formula & method & magnetic order \\
\hline
Ni(OH)2 (4.2 K) & experiment & antiferromagnetic \\
CoRh2O4 (Fd-3m, normal spinel) & experiment & antiferromagnetic \\